Experimental results

La2Mo2O9 (P213, β, Mo-O(1) bond, average, for Mo-O) | measured | bond length 1.832 Å
Sr2Fe0.97V0.03MoO6 (I4/m, powder, double perovskite, Fe-O(1), 2 bonds per octahedron, for Fe-O, 300 K) | measured | bond length 1.998 Å
TiO2 (P42/mnm, rutile, four equatorial bonds of octahedron, for Ti-O) | measured | bond length 1.945 Å
ThSe (Fm-3m, NaCl type, for Th-Se) | measured | bond length 2.94 Å
YBa2Cu3O6.66 (Pmmm, powder, orthorhombic, Y-O3 bond, for Y-O, 296 K) | measured | bond length 2.399 Å
P3N3Cl6 (cyclic trimer, for P-N) | measured | bond length 1.6 Å
Se (gray, for Se-Se) | measured | bond length 2.373 Å
AgSbF6 (Ia-3, KSbF6 type, cubic, for Ag-F) | measured | bond length 2.62 Å